{"formula": "Si3N4", "source": "measured", "thermal conductivity [W/(m K)]": 33.5}
{"formula": "Mg2SiO4 (ceramic, forsterite, 4-12% porosity, 373 K)", "source": "measured", "thermal conductivity [W/(m K)]": 4}
{"formula": "K (bcc, 300 K)", "source": "measured", "thermal conductivity [W/(m K)]": 102.4}
{"formula": "BaF2", "source": "measured", "thermal conductivity [W/(m K)]": 12}
{"formula": "C (Fd-3m, diamond, type IIa, representative values, 200 K)", "source": "measured", "thermal conductivity [W/(m K)]": 4030}
{"formula": "Y1.8Yb0.2O3 (ceramic, approximate value)", "source": "measured", "thermal conductivity [W/(m K)]": 9}
{"formula": "C (polycrystal, graphite, 773 K)", "source": "measured", "thermal conductivity [W/(m K)]": 76}
{"formula": "U (500 K)", "source": "measured", "thermal conductivity [W/(m K)]": 29.2}
{"formula": "FeSi2 (Cmce, polycrystal, β, Co and Al co-doped, bulk, 298 K)", "source": "measured", "thermal conductivity [W/(m K)]": 4.5}
{"formula": "Ir (from smoothed fit to data, 1200 K)", "source": "measured", "thermal conductivity [W/(m K)]": 120.39}
{"formula": "C (Fd-3m, diamond, type I, 400 K)", "source": "measured", "thermal conductivity [W/(m K)]": 650}
{"formula": "Tl (273 K)", "source": "measured", "thermal conductivity [W/(m K)]": 51.172}
{"formula": "BeO (ceramic, typical value, 298 K)", "source": "measured", "thermal conductivity [W/(m K)]": 225}
{"formula": "Cu (RRR=50, 200 K)", "source": "measured", "thermal conductivity [W/(m K)]": 400.1}
{"formula": "Gd (301 K)", "source": "measured", "thermal conductivity [W/(m K)]": 8.79}
{"formula": "U3Si (300 K)", "source": "measured", "thermal conductivity [W/(m K)]": 20}
{"formula": "Si3N4 (ceramic, 293 K)", "source": "measured", "thermal conductivity [W/(m K)]": 8}
{"formula": "TiN (ceramic, 773 K)", "source": "measured", "thermal conductivity [W/(m K)]": 27}
{"formula": "C (Fd-3m, diamond, type IIa diamond, 300 K)", "source": "measured", "thermal conductivity [W/(m K)]": 2320}
{"formula": "CsBi4Te6 (approximate, along perpendicular to layers, 298 K)", "source": "measured", "thermal conductivity [W/(m K)]": 0.5}
{"formula": "Bi (in the basal plane, 273 K)", "source": "measured", "thermal conductivity [W/(m K)]": 11}
{"formula": "C (graphite, single crystal or low-porosity sintered, 373 K)", "source": "measured", "thermal conductivity [W/(m K)]": 178}
{"formula": "MgGa2O4 (Fd-3m, spinel, 298 K)", "source": "measured", "thermal conductivity [W/(m K)]": 16.26}
{"formula": "SnSe (polycrystal, total, nanostructured arc-melted pellet, 675 K)", "source": "measured", "thermal conductivity [W/(m K)]": 0.4}